| formula | work function [eV], measured |
|---|---|
| Ir (W0 in W = W0 + alpha T, extrapolated to 0 K) | 5.4 |
| W (Im-3m, (211) face, bcc) | 4.9 |
| Al2O3 | 3.9 |
| CeB6 (apparent (Richardson) work function) | 2.59 |
| UB12 (extrapolated to 0 K from linear high-temperature dependence) | 2.89 |
| Th (Richardson plot, bulk metal) | 3.35 |
| Ni (outgassed surface) | 5.01 |
| Mn | 3.76 |